compound, source, Vickers hardness [kgf/mm²]
UBe13, measured, 1400
"Cu8Bi12S22 (C2/m, hodrushite, average)", measured, 200